## UN1.466 (β, 298.15 K)
Lab-measured results
formation enthalpy: -362.2 kJ/mol

## Al2O3 (alumina, 298 K)
Lab-measured results
formation enthalpy: -1674 kJ/mol